Mg (mean of literature values) was studied experimentally, and its work function equals 3.5 eV.

As measured, SiC (P63mc, 6H, p-type, 300 K) is found to have a work function of 4.8 eV.

As measured, Au ((100) face, fcc) is found to have a work function of 5.2 eV.

As measured, Au ((111) face, fcc) is found to have a work function of 5.3 eV.

As measured, LaB6 ((111) face, Richardson work function, 1200 to 1650 K) is found to have a work function of 3.4 eV.

Zn (film, deposited at 77 K, annealed at 373 K) was studied experimentally, and its work function equals 4.3 eV.

As measured, Re (Richardson plot value with fitted A) is found to have a work function of 5.1 eV.

W (Im-3m, (100) face, bcc) was studied experimentally, and its work function equals 4.6 eV.

As measured, Cs (mean of literature values) is found to have a work function of 1.9 eV.

Cs (film, bcc, layer deposited on W(110)) was studied experimentally, and its work function equals 2.2 eV.

As measured, Pt (mean of literature values) is found to have a work function of 5.3 eV.

As measured, C (monolayer, graphene, undoped) is found to have a work function of 4.5 eV.